Li10Ge0.7Sn0.3P2S12 by measurement -> unit cell a = 8.73 Å, c = 12.659 Å
SiO2 (P6222, β-quartz) by measurement -> unit cell a = 4.999 Å, c = 5.459 Å
ErO(OH) (monoclinic) by measurement -> unit cell a = 5.93 Å, b = 3.62 Å, c = 4.27 Å
Sr (P63/mmc, β, hcp) by measurement -> unit cell a = 4.32 Å, c = 7.06 Å
Lu (P63/mmc, hcp (A3)) by measurement -> unit cell a = 3.52 Å, c = 5.57 Å
TiC (hot pressed, 0.71 wt% free C) by measurement -> unit cell a = 4.327 Å
Na3NbO4 (monoclinic) by measurement -> unit cell a = 11.068 Å
CaMg0.52Fe0.48(CO3)2 (R-3, ankerite) by measurement -> unit cell a = 4.832 Å, c = 16.14 Å
Zn4Si2O7(OH)2(H2O) (hemimorphite, 295 K) by measurement -> unit cell a = 8.337 Å, b = 10.724 Å, c = 5.116 Å
Ti3S4 (P63mc) by measurement -> unit cell a = 3.44 Å, c = 11.45 Å
Sb5O7I (8MC1 (kappa)) by measurement -> unit cell a = 6.77 Å, b = 51 Å, c = 13.4 Å
Al (Fm-3m, fcc, 99.996% purity, 293 K) by measurement -> unit cell a = 4.049 Å